{"formula": "Rh", "source": "lab-measured", "longitudinal speed of sound [km/s]": 6}
{"formula": "SrO (Fm-3m, rock salt, Hill average from single-crystal constants, 298 K)", "source": "lab-measured", "longitudinal speed of sound [km/s]": 5.8}
{"formula": "LiF (Fm-3m, rock salt, adiabatic, Hill average from single-crystal constants, 297 K)", "source": "lab-measured", "longitudinal speed of sound [km/s]": 7.2}
{"formula": "PbGeO3 (along X)", "source": "lab-measured", "longitudinal speed of sound [km/s]": 3.2}
{"formula": "(Mn0.04Fe0.77Mg0.12Ca0.08)3Al2Si3O12 (Ia-3d, garnet, along [100])", "source": "lab-measured", "longitudinal speed of sound [km/s]": 8}
{"formula": "Cu", "source": "lab-measured", "longitudinal speed of sound [km/s]": 4.7}
{"formula": "GaAs (along [110], 293 K)", "source": "lab-measured", "longitudinal speed of sound [km/s]": 5.2}
{"formula": "CaCO3 (R-3c, calcite, Hill average of single-crystal stiffnesses, 298 K)", "source": "lab-measured", "longitudinal speed of sound [km/s]": 6.6}